Measured properties

Cr (1373 to 1863 K) was studied experimentally, and its linear thermal expansion coefficient equals 19.4 10⁻⁶/K.
As measured, KH2AsO4 (along c, 223 to 323 K) is found to have a linear thermal expansion coefficient of 47.1 10⁻⁶/K.
As measured, SiC (polycrystal, sublimed, coarse-grained, possible preferred orientation, 298 to 1523 K) is found to have a linear thermal expansion coefficient of 4.5 10⁻⁶/K.
As measured, NH4H2AsO4 (tetragonal, paraelectric, along a, 293 K) is found to have a linear thermal expansion coefficient of 18.6 10⁻⁶/K.
W (bcc, 293 K) was studied experimentally, and its linear thermal expansion coefficient equals 4.68 10⁻⁶/K.
As measured, ZnO (in the basal plane, 313 K) is found to have a linear thermal expansion coefficient of 5.39 10⁻⁶/K.
BeAl2O4 (chrysoberyl, along b, 298 K) was studied experimentally, and its linear thermal expansion coefficient equals 5.8 10⁻⁶/K.
As measured, Zr (273 to 373 K) is found to have a linear thermal expansion coefficient of 6.3 10⁻⁶/K.
Pb (fcc, 298 K) was studied experimentally, and its linear thermal expansion coefficient equals 28.9 10⁻⁶/K.
As measured, Al2O3 (ceramic, 99.5% pure, 298 to 673 K) is found to have a linear thermal expansion coefficient of 7.4 10⁻⁶/K.
As measured, U (cast rods, 875 K) is found to have a linear thermal expansion coefficient of 18.5 10⁻⁶/K.
As measured, Al4.48Si1.52O9.76 (mullite, along b, 573 to 1173 K) is found to have a linear thermal expansion coefficient of 7 10⁻⁶/K.
As measured, Sb (mean over crystal directions, 273 to 373 K) is found to have a linear thermal expansion coefficient of 10.56 10⁻⁶/K.
Sr0.5Sn2(PO4)3 (powder, NZP type, along a, 298 to 1273 K) was studied experimentally, and its linear thermal expansion coefficient equals 8.07 10⁻⁶/K.
As measured, SrCu3Fe4O12 (cubic AA'3B4O12 perovskite, 170 to 270 K) is found to have a linear thermal expansion coefficient of -22.6 10⁻⁶/K.
Al2O3 (approximate value, 298 to 1273 K) was studied experimentally, and its linear thermal expansion coefficient equals 8 10⁻⁶/K.
La0.8Sr0.2Mn0.5Al0.5O3 (in air, oxygen content 3-δ, 300 to 1270 K) was studied experimentally, and its linear thermal expansion coefficient equals 11.5 10⁻⁶/K.
Er (along c, 500 K) was studied experimentally, and its linear thermal expansion coefficient equals 17.7 10⁻⁶/K.
As measured, SiC (ceramic, hot-pressed, mean coefficient, 773 K) is found to have a linear thermal expansion coefficient of 4.5 10⁻⁶/K.
As measured, SiC (α (hexagonal), 298 to 1273 K) is found to have a linear thermal expansion coefficient of 5.12 10⁻⁶/K.
Ti (99.9% pure, 293 K) was studied experimentally, and its linear thermal expansion coefficient equals 8.41 10⁻⁶/K.
Ti (hcp) was studied experimentally, and its linear thermal expansion coefficient equals 8.35 10⁻⁶/K.
As measured, Ti (engineering material) is found to have a linear thermal expansion coefficient of 8.6 10⁻⁶/K.
Cu0.706Zn0.294 (brass, 70/30 by weight, 293 K) was studied experimentally, and its linear thermal expansion coefficient equals 18 10⁻⁶/K.